Na0.325Bi0.325Sr0.35TiO3 (ceramic, undoped) by measurement -> breakdown field 74 kV/cm
(Ba0.7Sr0.3)0.995Nd0.005TiO3 (ceramic, 91-98% dense, 298 K) by measurement -> breakdown field 70.6 kV/cm
In0.52Al0.48As (field at ionization coefficient 1e4 per cm, 300 K) by measurement -> breakdown field 520 kV/cm
AlN (commercial packaging insulator) by measurement -> breakdown field 200 kV/cm
(Na0.5Bi0.5)(Ti0.97Fe0.03)O3 (film) by measurement -> breakdown field 3176.4 kV/cm
Pb0.94La0.04ZrO3 (film, perovskite, about 260 nm thick film) by measurement -> breakdown field 1363 kV/cm
(Ba0.7Sr0.3)0.995Nd0.005TiO3 (ceramic, 91-98% dense, from P-E loops at 10 Hz, 298 K) by measurement -> breakdown field 70.6 kV/cm
GaAs (n-type, donor doping 1e16 cm-3, 300 K) by measurement -> breakdown field 400 kV/cm
InP (F-43m, zincblende) by measurement -> breakdown field 450 kV/cm
TiO2 (film, reactively sputtered) by measurement -> breakdown field 240 kV/cm
BN (amorphous, film, 80-180 nm film deposited at 600 C, probably too low from Joule heating, 298 K) by measurement -> breakdown field 4000 kV/cm
BeO (manufacturer's data) by measurement -> breakdown field 100 kV/cm
Bi1.5Zn0.9Nb1.5O6.9 (film, cubic pyrochlore, at 10 kHz, about 150 nm thick) by measurement -> breakdown field 5100 kV/cm
Ba0.7Sr0.3TiO3 (ceramic, conventional solid-state sintering) by measurement -> breakdown field 40 kV/cm
(Bi0.2Na0.2K0.2La0.2Sr0.2)TiO3 (ceramic, grain size 45 nm) by measurement -> breakdown field 180 kV/cm
Al2O3 (R-3c, ceramic, corundum, 60 Hz AC rms, 0.13 cm thick, 99.9% pure, 15-45 um grains) by measurement -> breakdown field 200.7 kV/cm
CdTiO3 (50 Hz AC, maximum value, 293 K) by measurement -> breakdown field 150 kV/cm
Na0.375Bi0.375Sr0.25Ti0.995Nb0.005O3 (ceramic, perovskite) by measurement -> breakdown field 83 kV/cm
PbZrO3 (film, perovskite, 261 nm polycrystalline film on Pt/mica) by measurement -> breakdown field 590.5 kV/cm
Si3N4 (ceramic) by measurement -> breakdown field 150 kV/cm
K0.425Na0.425Sr0.15Nb0.85Ti0.15O3 (ceramic, 0.2 mm thick, submicron grains) by measurement -> breakdown field 400 kV/cm
(Ba0.7Sr0.3)0.995Nd0.005Ti0.9975Mn0.0025O3 (ceramic, tetragonal perovskite, at 10 Hz, 298 K) by measurement -> breakdown field 76.6 kV/cm
Na0.3995Bi0.5495Ba0.051Ti0.85Mg0.075Hf0.075O3 (ceramic, 0.20 mm thick) by measurement -> breakdown field 370 kV/cm
Bi0.5525Ba0.4475Fe0.5525Ti0.2975Zn0.05Nb0.1O3 (ceramic) by measurement -> breakdown field 180 kV/cm